Values from experiment

Researchers measured NH4Ga(SO4)2(H2O)12 (at 718 nm, alum, 288 to 294 K) and found that its refractive index is 1.4639.

Researchers measured MgAl2O4 (Fd-3m, at 589 nm, spinel, natural mineral) and found that its refractive index is 1.719.

Researchers measured (NH4)3H(SO4)2 (at 589 nm, letovicite, natural, least principal value) and found that its refractive index is 1.501.

Researchers measured Be3Al2Si6O18 (at 589 nm, beryl, red beryl (bixbite) variety, approximate, along c) and found that its refractive index is 1.585.

Researchers measured LiNbO3 (at 530 nm, along c, 293 K) and found that its refractive index is 2.23.

Researchers measured Pb2Cl2CO3 (at 589 nm, phosgenite, along c) and found that its refractive index is 2.14.

Researchers measured K2Mg(SO4)2(H2O)6 (at 671 nm, middle principal value) and found that its refractive index is 1.4603.

When KInFe(CN)6 is measured, the refractive index is 1.6.